| formula | resistivity [μΩ cm], lab-measured |
|---|---|
| Cd (293 K) | 7.5 |
| Pt (conductivity) | 10.9 |
| Cs2Pt(CN)4Cl0.3 (conductivity, parallel to Pt chains) | 5000 |
| Pt (293 K) | 10.58 |
| Cu0.626Pd0.374 (50 wt% Cu, 100 K) | 26.07 |
| Ti2SC (MAX phase, residual resistivity ratio 2.3, 300 K) | 52 |
| Mo77.5Si10B12.5 (amorphous) | 180 |
| Tl (P63/mmc, hcp, 295 K) | 16.4 |
| Cu | 1.693 |
| Tc (polycrystal, 973.2 K) | 51 |
| Cd (293 K) | 7.3 |
| Pt0.5462Ni0.4538 (polycrystal, annealed) | 35 |
| TaC (Fm-3m, B1) | 25 |
| Mg (P63/mmc, hcp, in the basal plane) | 4.54 |
| Cs (273 K) | 19.2 |
| NbC (298 K) | 48 |
| ZrC (approximate, 1273 K) | 170 |
| V2AlC (MAX phase, residual resistivity ratio 7.1, 300 K) | 25 |
| Zr (100 K) | 9.79 |
| Mo0.324W0.676 (probably heavily worked wire, 293 K) | 8 |
| Ag (273 K) | 1.467 |
| Pr (293 K) | 66 |
| Pt (200 K) | 6.884 |
| Ag0.798Pd0.202 (polycrystal, annealed) | 10.2 |
| ZrH1.85 (298 K) | 54.7 |
| Cr (polycrystal, 500 K) | 20.1 |
| Pt (99.99% pure, 298 K) | 10.6 |
| Cd (film, metal coating) | 6.86 |
| W0.951Re0.049 (powder-metallurgy alloy, composition converted from 5 wt% Re, 3000 K) | 96 |
| Mg (conductivity) | 4.537 |
| YBa2Cu3O7 (film, 500 A film on LaAlO3, Tc 90.1 K, in the basal plane, 295 K) | 270 |
| In (electrical conductivity) | 8.4 |